{"formula": "Al2O3 (microwave substrate, nominal value, used at 3 GHz)", "source": "measured", "static permittivity": 9.9}